In the laboratory, LaB6 (Pm-3m, D2_1 (CaB6 type)) shows a unit cell of a = 4.15 Å.